Values from experiment

Task: give the experimental result for FePSe3 (rhombohedral).
Answer: optical gap 1.3 eV

Q: What optical gap has been measured for Si (1e+18 carriers per cm³, n-type, doped; energy where absorption is 10 cm-1, photothermal deflection spectroscopy)?
A: 1.1 eV.

Q: What optical gap has been measured for BiOI (tetragonal matlockite)?
A: 1.8 eV.

Task: give the experimental result for BaTiO3 (optical measurement).
Answer: optical gap 3.1 eV